AlN (F-43m, zincblende) was studied experimentally, and its zone-centre TO phonon equals 655 cm⁻¹. AlN (hexagonal, A1) was studied experimentally, and its zone-centre TO phonon equals 611 cm⁻¹. As measured, CsI is found to have a zone-centre TO phonon of 62.5 cm⁻¹. As measured, Si is found to have a zone-centre TO phonon of 523 cm⁻¹.